Measured properties

composition, source, melting point [°C]
MgO (whiskers), experimental, 2850
CsLiSO4, experimental, 738
Si2F6, experimental, -18.5
SrI2(H2O)6, experimental, 84
N2O3 (solid), experimental, -103
F2 (solid), experimental, -219.67
Au (at standard atmospheric pressure), experimental, 1063
Nb0.22V0.78 (minimum of the solid-solution melting curve), experimental, 1860